Experiments find that Si (acceptor, substitutional, for B) has a defect level above the valence band of 0.045 eV.
Experiment gives Ge (acceptor, 0/- transition, substitutional, for Ni) a defect level above the valence band of 0.23 eV.
Experiments find that GaAs (donor, midgap level of diamagnetic two-electron state EL2 0, for As antisite-As interstitial pair (EL2)) has a defect level above the valence band of 0.74 eV.
Experiment gives Si (ion implanted, annealed above 500 C, for Si interstitial cluster) a defect level above the valence band of 0.33 eV.
Experiment gives NiO (film, acceptor, second ionization (-1/-2), sputtered film, for Ni vacancy) a defect level above the valence band of 0.54 eV.
Experiment gives GaAs (deep acceptor, for Cu) a defect level above the valence band of 0.37 eV.
Experiments find that Ge (first acceptor level, substitutional, for Au) has a defect level above the valence band of 0.15 eV.
Experiment gives Si (donor, irradiated bulk Si, for B interstitial-B substitutional pair) a defect level above the valence band of 0.29 eV.
Experiment gives Si (hole emission, for dislocation) a defect level above the valence band of 0.35 eV.
Experiment gives Si (interstitial Fe at second-neighbour site, for Fe-In pair) a defect level above the valence band of 0.15 eV.
Experiments find that AlN (acceptor, Mn3+/2+ level, for Mn) has a defect level above the valence band of 2.6 eV.
Experiments find that Ge (donor, D+ state, for Co) has a defect level above the valence band of 0.083 eV.
Experiment gives InP (hole trap, Co4+/Co3+, Co on In site, for Co) a defect level above the valence band of 0.5 eV.
Experiments find that SiC (P63mc, 6H, acceptor, for Be) has a defect level above the valence band of 0.4 eV.
Experiment gives Si (double donor (+/++), negative-U, two-hole emission, for vacancy) a defect level above the valence band of 0.13 eV.
Experiment gives Si (He-implanted p-type epitaxial Si, for BiCs complex (interstitial B-substitutional C)) a defect level above the valence band of 0.26 eV.
Experiments find that Ge (acceptor, for Ni, 300 K) has a defect level above the valence band of 0.36 eV.
Experiments find that Ge (acceptor, neutral to singly negative, for Ag) has a defect level above the valence band of 0.13 eV.
Experiments find that SiC (hexagonal (alpha), acceptor, at zero donor concentration, for Al) has a defect level above the valence band of 0.27 eV.
Experiments find that Si (interstitial, single donor (+/0), p-type, corrected for capture cross-section, for Fe) has a defect level above the valence band of 0.39 eV.
Experiments find that GaP (single acceptor (0/-), for Ni) has a defect level above the valence band of 0.5 eV.
Experiments find that GaP (acceptor, for Cd) has a defect level above the valence band of 0.097 eV.
Experiments find that GaN (transition level of YL band defect, hole trap H1, for C_N-O_N complex) has a defect level above the valence band of 0.85 eV.
Experiment gives InSb (acceptor, activation energy, for Ge) a defect level above the valence band of 0.00925 eV.
Experiments find that SiC (acceptor, for B) has a defect level above the valence band of 0.39 eV.
Experiment gives Si (tentative defect assignment, proton-irradiated float-zone Si, for di-interstitial) a defect level above the valence band of 0.357 eV.
Experiment gives Si (donor (0/+), interstitial, for Cr) a defect level above the valence band of 0.95 eV.
Experiments find that GaAs (Si-doped, As-vacancy complex related to Si, for As vacancy complex) has a defect level above the valence band of 0.22 eV.
Experiment gives GaP (donor, V4+/V3+, p-type, for V) a defect level above the valence band of 0.2 eV.
Experiments find that GaAs (Cu-related hole trap, for Cu) has a defect level above the valence band of 0.43 eV.
Experiment gives GaAs (thermal energy, temperature approximate, for Cu, 150 K) a defect level above the valence band of 0.4 eV.
Experiments find that Si (donor, +/0 transition, for Cu) has a defect level above the valence band of 0.24 eV.